Experimental results

| compound | shear modulus [GPa], lab-measured |
|---|---|
| SrSO4 (celestite, isotropic polycrystal average) | 21.4 |
| SiO2 (amorphous, 1369 K) | 34.15 |
| Cu (Voigt average of single-crystal constants) | 54.6 |
| Mo (polycrystal, powder metallurgy, static, 298 K) | 119.49 |
| Cd (maximum over crystal directions) | 24.8 |
| KMg3AlSi3O10(OH)2 (phlogopite, natural mineral, Aldan) | 26.7 |
| Sn (β (tetragonal)) | 20.6 |
| Cu (Fm-3m, fcc) | 45.1 |
| Ta (bcc) | 68.6 |
| Ag (torsion modulus, rod axis along given direction, along [100]) | 43.64 |
| Fe (polycrystal, soft iron, 293 K) | 81 |
| Fe2SiO4 (300 K) | 51 |